Values from experiment

Q: What unit cell has been measured for (NO)ClO4 (BaSO4 type)?
A: a = 9 Å, b = 5.68 Å, c = 7.23 Å.

Task: give the experimental result for La2GeS5 (Ce2SiS5 type, c-unique setting, gamma 101.40 deg).
Answer: unit cell a = 7.887 Å, b = 7.675 Å, c = 12.72 Å

Task: give the experimental result for CuCe3SiS7 (hexagonal).
Answer: unit cell c = 5.735 Å

Q: What unit cell has been measured for HoPdSn (TiNiSi type)?
A: a = 7.117 Å, b = 4.581 Å, c = 7.884 Å.

Task: give the experimental result for Nb1.2S2 (hR3.2, approximate composition, hexagonal cell).
Answer: unit cell a = 3.33 Å, c = 17.8 Å

Q: What unit cell has been measured for BaBiO3 (type 1 polymorph, monoclinic I2/m, synthesized or heat treated below 800 C, 298 K)?
A: a = 6.18 Å, b = 6.134 Å, c = 8.663 Å.

Task: give the experimental result for Sr5Mn3.6Fe1.4O14.35 (P63/mmc, 10H perovskite).
Answer: unit cell a = 5.45 Å, c = 22.375 Å

Q: What unit cell has been measured for TaSe2 (P-3m1, CdI2 type)?
A: c = 6.254 Å.

Q: What unit cell has been measured for Cu2CdGeS4 (orthorhombic)?
A: c = 6.293 Å.

Task: give the experimental result for ErCo0.6Ni0.4 (I41/amd, MoB type).
Answer: unit cell a = 3.886 Å, c = 20.6 Å

Q: What unit cell has been measured for Ni24.25Co24.25Fe24.25Cr24.25Pd3 (Fm-3m, fcc, 298 K)?
A: a = 3.586 Å.

Q: What unit cell has been measured for CaAlF5 (α, CaCrF5 type)?
A: a = 8.7 Å, b = 6.32 Å, c = 7.3 Å.

Q: What unit cell has been measured for NbN (hexagonal)?
A: c = 5.591 Å.

Task: give the experimental result for MgAl2O4 (Fd-3m, spinel, 693 K).
Answer: unit cell a = 8.114 Å

Q: What unit cell has been measured for LuFeMnO4 (R-3m, (1,1)-type)?
A: c = 25.65 Å.

Task: give the experimental result for Al2Si4O10(OH)2 (pyrophyllite, 2M1 mica type, monoclinic).
Answer: unit cell a = 5.14 Å, b = 8.9 Å, c = 18.55 Å

Q: What unit cell has been measured for Li0.78CoO2 (R-3m)?
A: a = 2.815 Å, c = 14.161 Å.

Task: give the experimental result for Pb3Al9(PO4)4(SO4)2(OH)18 (R-3m, orpheite).
Answer: unit cell a = 7.016 Å, c = 16.73 Å

Q: What unit cell has been measured for ZnO (Fm-3m, powder, rocksalt, quenched to 1 bar, 298 K)?
A: a = 4.275 Å.

Task: give the experimental result for NaMo3P3O16.
Answer: unit cell a = 6.402 Å, b = 7.61 Å, c = 12.739 Å

Q: What unit cell has been measured for Nb2O5 (zeta, B2/b setting, monoclinic angle is gamma)?
A: a = 12.73 Å, b = 5.56 Å, c = 4.88 Å.

Q: What unit cell has been measured for Na2HPO4(H2O)7?
A: a = 10.432 Å, b = 11 Å, c = 9.252 Å.

Task: give the experimental result for Rh2MgO4 (Fd-3m, spinel).
Answer: unit cell a = 8.527 Å

Q: What unit cell has been measured for PbTiO3 (tetragonal perovskite)?
A: a = 3.902 Å, c = 4.143 Å.

Q: What unit cell has been measured for LiCoVO4 (spinel)?
A: a = 8.28 Å.

Task: give the experimental result for Cd3As2 (tetragonal Zn3P2 type).
Answer: unit cell a = 8.94 Å, c = 12.65 Å

Task: give the experimental result for Ba5(PO4)3Cl (P63/m, alforsite, natural mineral, about 20% of Ba replaced by Ca and Sr).
Answer: unit cell a = 10.25 Å, c = 7.64 Å

Task: give the experimental result for YBa2(Cu0.96Co0.04)3O6 (polycrystal, tetragonal 123, nitrogen-annealed, nominal oxygen content 6).
Answer: unit cell a = 3.867 Å, c = 11.813 Å

Q: What unit cell has been measured for Cu5.9Ag1.3Pb1.6Bi11.2S22 (paderaite)?
A: a = 28.44 Å, b = 3.9 Å, c = 17.55 Å.

Task: give the experimental result for KYF4 (P31).
Answer: unit cell a = 14.06 Å, c = 10.103 Å

Q: What unit cell has been measured for Pb10Ag3Sb11S28 (owyheeite)?
A: a = 4.11 Å, b = 27.34 Å, c = 22.93 Å.

Task: give the experimental result for W2.56N4 (P63/mmc, hexagonal, superlattice).
Answer: unit cell a = 2.87 Å, c = 11 Å